Task: give the experimental result for Ba(BrO3)2(H2O) (monoclinic).
Answer: unit cell a = 9.069 Å, b = 7.901 Å, c = 9.639 Å